Measurements on BaF2 yield a heat of fusion of 23.35 kJ/mol.
By experiment, one obtains for SrI2 a heat of fusion of 19.7 kJ/mol.
By experiment, one obtains for K a heat of fusion of 2.321 kJ/mol.
Measurements on KCl yield a heat of fusion of 26.82 kJ/mol.
Measurements on CoSi yield a heat of fusion of 67 kJ/mol.
By experiment, one obtains for Zn a heat of fusion of 6.678 kJ/mol.
By experiment, one obtains for Na2SO4 a heat of fusion of 23.01 kJ/mol.
By experiment, one obtains for V (bcc) a heat of fusion of 22.84 kJ/mol.
Measurements on RbOH yield a heat of fusion of 8.9 kJ/mol.
Measurements on Sn (white tin (tetragonal)) yield a heat of fusion of 7.196 kJ/mol.
Measurements on HCl (solid) yield a heat of fusion of 1.99 kJ/mol.
By experiment, one obtains for CaB2O4 (orthorhombic) a heat of fusion of 73.91 kJ/mol.
By experiment, one obtains for Be a heat of fusion of 7.95 kJ/mol.
By experiment, one obtains for Er a heat of fusion of 19.95 kJ/mol.
By experiment, one obtains for V (Im-3m, bcc) a heat of fusion of 22.84 kJ/mol.
By experiment, one obtains for NpCl4 a heat of fusion of 46.1 kJ/mol.
By experiment, one obtains for Zn a heat of fusion of 7.1 kJ/mol.
Measurements on Ir yield a heat of fusion of 41.1 kJ/mol.
Measurements on H2S yield a heat of fusion of 2.39 kJ/mol.
Measurements on AgNO3 yield a heat of fusion of 12.64 kJ/mol.
Measurements on BiBr3 yield a heat of fusion of 21.7 kJ/mol.
By experiment, one obtains for Ni (Fm-3m, fcc) a heat of fusion of 16.9 kJ/mol.
By experiment, one obtains for Ba (bcc) a heat of fusion of 7.7 kJ/mol.
Measurements on WCl5 yield a heat of fusion of 17.6 kJ/mol.
By experiment, one obtains for Na2CrO4 a heat of fusion of 24.69 kJ/mol.
By experiment, one obtains for B2O3 a heat of fusion of 23.01 kJ/mol.
By experiment, one obtains for As2O3 (claudetite) a heat of fusion of 18.7 kJ/mol.
By experiment, one obtains for P4O10 a heat of fusion of 27.196 kJ/mol.
Measurements on Mo yield a heat of fusion of 39.1 kJ/mol.
By experiment, one obtains for MgO a heat of fusion of 77 kJ/mol.
By experiment, one obtains for NdBr3 a heat of fusion of 45.3 kJ/mol.
By experiment, one obtains for P4O10 (rhombic) a heat of fusion of 67.36 kJ/mol.